Researchers measured Ag3Mn2Pb4Sb7As4S24 (P21/c, at 652.3 nm, oyonite, Rmin, polarized, in air) and found that its reflectance is 30 %.

When Ag3AuSe2 (at 540 nm, fischesserite, Rmin, average of two) is measured, the reflectance is 26 %.

When Cu (film, at 397 nm) is measured, the reflectance is 46 %.

Researchers measured AuAgTe4 (P2/c, at 540 nm, sylvanite, in air, minimum reflectance Rp, least principal value) and found that its reflectance is 45 %.

When CuFe2S3 (at 625 nm, cubanite, unpolarised, mean of measurements on natural mineral) is measured, the reflectance is 41 %.

When Pt (at 589 nm, bulk metal) is measured, the reflectance is 70 %.

When Au (at 250 nm) is measured, the reflectance is 33 %.

When Pt (film, at 2000 nm, normal incidence, mirror coating) is measured, the reflectance is 82 %.

When PdSbSe (P213, at 589 nm, milotaite, natural) is measured, the reflectance is 48 %.

Researchers measured Co (at 500 nm) and found that its reflectance is 66 %.

When Ni9BiTeS8 (P4/mmm, at 589 nm, tellurohauchecornite, R1, lower value of anisotropic polished section) is measured, the reflectance is 46 %.

When Pd2Sn (Pnma, at 640 nm, paolovite, R2 polarisation, natural mineral) is measured, the reflectance is 59 %.